Laboratory data

[experimental] GaAs (for Si): activation energy of diffusion = 2.6 eV
[experimental] Co (99.0-99.7% purity, for Co, 1323 to 1523 K): activation energy of diffusion = 2.9054 eV
[experimental] PbS (1e+18 carriers per cm³, p-type, for Cu): activation energy of diffusion = 0.357 eV
[experimental] Cu (for Cu): activation energy of diffusion = 2.01 eV
[experimental] Si (approximate, neglects concentration effects, for B): activation energy of diffusion = 3.58 eV
[experimental] Nb (effective, alloy with 0.44 at.% D and 0.26 at.% N, for D, 210 to 400 K): activation energy of diffusion = 0.139 eV
[experimental] W (for W): activation energy of diffusion = 6.6347 eV
[experimental] Mo (polycrystal, for Mo, 2173 to 2353 K): activation energy of diffusion = 4.37 eV
[experimental] W (for B, 1173 to 1573 K): activation energy of diffusion = 0.74587 eV
[experimental] NiO (volume diffusion, in air, self-diffusion coefficient without tracer correlation factor, for Ni, 1573 to 2023 K): activation energy of diffusion = 2.94 eV
[experimental] InSb (for Cd): activation energy of diffusion = 0.52 eV
[experimental] GaAs (for Zn, 1073 K): activation energy of diffusion = 2.49 eV
[experimental] Si (intrinsic doping conditions, for As): activation energy of diffusion = 3.99 eV
[experimental] Si (intrinsic, low impurity concentration, for Sb): activation energy of diffusion = 3.65 eV
[experimental] CaF2 (approximate, below about 900 C, neutron-irradiated, includes trapping at radiation-induced vacancies, for Ar): activation energy of diffusion = 6 eV
[experimental] Ni33.3Zr66.7 (amorphous, for Pb): activation energy of diffusion = 2.7 eV